Measured properties

Task: give the experimental result for TiSe2 (lattice plus electronic part, without free carriers, in the basal plane).
Answer: static permittivity 123.1

Q: What static permittivity has been measured for CdS (along c)?
A: 10.33.